{"formula": "NiSi2 (film, at 400 nm, polycrystalline film)", "source": "lab-measured", "extinction coefficient": 2.496}